Values from experiment

Si (interstitial O, anelastic relaxation peak, for O, 1303 K) | measured | activation energy of diffusion 246 kJ/mol
Sn (polycrystal, for Fe, 387 to 462 K) | measured | activation energy of diffusion 51.1 kJ/mol
CaAl2Si2O8 (anorthite, 18O tracer, CO/CO2 gas at 0.1 MPa, natural An94Ab4, for O, along [010], 1273 to 1573 K) | measured | activation energy of diffusion 162 kJ/mol
Fe0.7035Ni0.2965 (polycrystal, for Fe, 1298 to 1548 K) | measured | activation energy of diffusion 298.9 kJ/mol
Li (polycrystal, for Ag, 323 to 423 K) | measured | activation energy of diffusion 53.72 kJ/mol
SrFeO3 (oxygen-deficient, oxide ion diffusion, for O) | measured | activation energy of diffusion 87 kJ/mol
Mg (chemical diffusion, for La, 813 to 871 K) | measured | activation energy of diffusion 102.2 kJ/mol
Ni0.78Cr0.22 (alloy given as Ni-20Cr, taken as wt%, for Cr) | measured | activation energy of diffusion 264 kJ/mol
GaSb (for Cd, 770 to 900 K) | measured | activation energy of diffusion 69.5 kJ/mol
Cr0.477Ni0.523 (polycrystal, for Fe, 1286 to 1536 K) | measured | activation energy of diffusion 286.6 kJ/mol
U0.5Zr0.5 (γ, chemical interdiffusion, for U-Zr, 1223 to 1348 K) | measured | activation energy of diffusion 124.4 kJ/mol
Al (0.03 at% Be, for Be, 773 to 908 K) | measured | activation energy of diffusion 180.6 kJ/mol
FeB (from parabolic growth of FeB/Fe2B bilayer on pure Fe, for B, along c, 1023 to 1273 K) | measured | activation energy of diffusion 177 kJ/mol
Al (protium, absence of trapping, for H) | measured | activation energy of diffusion 16 kJ/mol
Cu (volume diffusion, for Cu) | measured | activation energy of diffusion 211 kJ/mol
Cu0.747Zn0.253 (interdiffusion, for Zn, 1043 to 1193 K) | measured | activation energy of diffusion 136 kJ/mol
Ni0.98Al0.02 (disordered Ni-rich solid solution, interdiffusion, Boltzmann-Matano, for Al) | measured | activation energy of diffusion 240 kJ/mol
Cu0.335Zn0.665 (γ, chemical interdiffusion coefficient, for Zn, 798 to 923 K) | measured | activation energy of diffusion 64.1 kJ/mol
Fe (α, below 1800 K, for H) | measured | activation energy of diffusion 10 kJ/mol
Mg (P63/mmc, hcp, for Mg) | measured | activation energy of diffusion 134.6 kJ/mol
Cu0.989Sn0.011 (polycrystal, for Cu, 1005 to 1145 K) | measured | activation energy of diffusion 180 kJ/mol
Ag0.65Au0.35 (for Ag, 903 to 1283 K) | measured | activation energy of diffusion 182.3 kJ/mol
Ti0.5V0.5 (polycrystal, for U, 1173 to 1673 K) | measured | activation energy of diffusion 235.7 kJ/mol
Nb (Im-3m, bcc, for H) | measured | activation energy of diffusion 10.2 kJ/mol
Ta (for Al, 1750 to 2050 K) | measured | activation energy of diffusion 306.2 kJ/mol
Fe (γ, chemical diffusion, 0.4 wt% C, for C, 1273 to 1473 K) | measured | activation energy of diffusion 131.3 kJ/mol
Cu0.56Zn0.44 (β brass, for Cu, 913 to 1143 K) | measured | activation energy of diffusion 105 kJ/mol
SiO2 (amorphous, vitreous silica, 22Na tracer, Infrasil fused quartz, for Na, 846 to 1273 K) | measured | activation energy of diffusion 88.3 kJ/mol
Fe0.8959Si0.1041 (α, chemical interdiffusion, for Si, 1173 to 1373 K) | measured | activation energy of diffusion 212.1 kJ/mol
Zn (for Hg, in the basal plane, 533 to 686 K) | measured | activation energy of diffusion 84.5 kJ/mol
Ag0.9825Cu0.0175 (polycrystal, for Ag, 973 to 1163 K) | measured | activation energy of diffusion 187.6 kJ/mol
Ag (for Zn) | measured | activation energy of diffusion 174 kJ/mol